Cu2MnSnSe4 is a semiconductor with an energy gap of 0.88 eV. Another example is LiInSe2, with an energy gap of around 2.86 eV.